Experimental results

| formula | Curie temperature [K], measured |
|---|---|
| FeB (α) | 594 |